Values from experiment

Measurements on BaF2 (Fm-3m, fluorite, 298 K) yield an electronic permittivity of 2.17.
Measurements on Ge (Fd-3m, diamond, 298 K) yield an electronic permittivity of 16.
By experiment, one obtains for HgSe (F-43m, zincblende) an electronic permittivity of 15.9.
By experiment, one obtains for Si3N4 (amorphous, film, optical range) an electronic permittivity of 4.